Reported measurements

## Mn2Cl(OH)3 (kempite)
Measured results
density: 2.9 g/cm³

## GdN
Measured results
density: 9.1 g/cm³

## Sb (initial density of shock-test sample)
Measured results
density: 6.7 g/cm³

## PbO (red)
Measured results
density: 9.4 g/cm³

## Gd (hexagonal)
Measured results
density: 7.9 g/cm³

## Ca(BrO3)2(H2O) (monoclinic, 298 K)
Measured results
density: 3.3 g/cm³

## ErLiF4 (I41/a, scheelite)
Measured results
density: 5.9 g/cm³

## Cu2HgGeS4 (tetragonal, low-temperature modification, calculated from X-ray cell)
Measured results
density: 5.5 g/cm³

## C (graphite, theoretical (X-ray) density)
Measured results
density: 2.3 g/cm³

## Ti (Im-3m, β (bcc))
Measured results
density: 4.3 g/cm³

## Mn(OH)2 (P-3m1, pyrochroite)
Measured results
density: 3.3 g/cm³

## CaAl2Si3O10(H2O)3 (scolecite)
Measured results
density: 2.3 g/cm³